Reported measurements

composition & method & unit cell \\
\hline
TmFe4P12 (Im-3, filled skutterudite) & experiment & a = 7.78 Å \\
BaZrSi3O9(H2O)3 (komkovite) & experiment & a = 10.526 Å, c = 15.736 Å \\